composition	unit cell (measured)
ErNiB4 (YCrB4 type, 298 K)	a = 5.787 Å
ThSi (USi type)	a = 5.89 Å, b = 7.88 Å, c = 4.15 Å
ZnIn2S4 (polytype IV)	a = 3.85 Å, c = 49.36 Å
PbCO3 (aragonite type)	a = 5.17 Å, b = 8.48 Å, c = 6.13 Å